Q: What optical gap has been measured for TiO2 (I41/amd, powder, anatase, heat-treated at 200 C, 16 nm crystallites, diffuse reflectance)?
A: 3.26 eV.

Task: give the experimental result for La2NiO4.
Answer: optical gap 4.0 eV

Task: give the experimental result for Cu2S (threshold for photocarrier generation in Cu2S-CdS cells).
Answer: optical gap 1.2 eV

Q: What optical gap has been measured for Al2O3 (absorption edge, vacuum UV spectroscopy)?
A: 9.1 eV.

Task: give the experimental result for ZnS (film, direct transition, approximate, annealed in air up to 500 C, Tauc plot).
Answer: optical gap 3.8 eV

Task: give the experimental result for Si (amorphous, film, a-Si:H, hydrogenated, diborane doped, inductive glow discharge, optical absorption, 298 K).
Answer: optical gap 1.56 eV

Q: What optical gap has been measured for Cd0.07Zn0.93O (film, optical absorption, 298 K)?
A: 3.0 eV.

Task: give the experimental result for CdS (film, 5 at% Mo-doped, SILAR-grown).
Answer: optical gap 2.46 eV

Q: What optical gap has been measured for SrSnO3 (perovskite)?
A: 4.06 eV.

Q: What optical gap has been measured for CdS (film, chemical bath deposited, mixed cubic and hexagonal phases, varies with film thickness, Tauc plot)?
A: 2.45 eV.

Task: give the experimental result for Si0.55Ge0.45 (amorphous, film, hydrogenated (about 10 at.% H), E04 gap (absorption 10^4 cm-1), photothermal deflection spectroscopy).
Answer: optical gap 1.65 eV

Task: give the experimental result for Ga2O3 (β, direct absorption edge, E parallel to c, Mg-doped (010) substrate, polarized transmittance, along c, 298 K).
Answer: optical gap 4.48 eV

Q: What optical gap has been measured for ZnO (film, direct, 1% Al-doped, grown in O2, vacuum annealed, Tauc plot)?
A: 3.31 eV.

Q: What optical gap has been measured for CuCrO2 (film, delafossite, N-doped, sputtered)?
A: 3.19 eV.

Task: give the experimental result for ZnO (film, oxygen-deficient ZnOx, hydrogen-treated, spray-deposited).
Answer: optical gap 3.3 eV

Q: What optical gap has been measured for ZnSe (film, cubic, optical studies)?
A: 2.65 eV.

Q: What optical gap has been measured for ZnO (film, hexagonal, direct, undoped polycrystalline spray-pyrolysed film on SnO2:F/glass, Tauc plot)?
A: 3.25 eV.

Task: give the experimental result for Cu2S (edge absorption).
Answer: optical gap 1.25 eV

Q: What optical gap has been measured for Ge2Sb2Te5 (amorphous, film, undoped, as-deposited, spectrophotometry and ellipsometry)?
A: 0.61 eV.

Task: give the experimental result for Sn0.911Mg0.089O2 (P42/mnm, film, rutile, sputtered, annealed at 500 °C in air, nominal oxygen content, Tauc plot).
Answer: optical gap 4.13 eV

Task: give the experimental result for KBiO3 (diffuse reflectance).
Answer: optical gap 2.1 eV

Task: give the experimental result for Zn0.9Mg0.1O (film, sol-gel film).
Answer: optical gap 3.49 eV

Q: What optical gap has been measured for AgCd2GaS4 (orthorhombic, n-type, 300 K)?
A: 2.15 eV.

Task: give the experimental result for CuInSe2 (approximate).
Answer: optical gap 1.1 eV